Reported measurements

| composition | shear modulus [GPa], experimental |
|---|---|
| Mg (soft) | 19 |
| Mo (Im-3m, bcc) | 120 |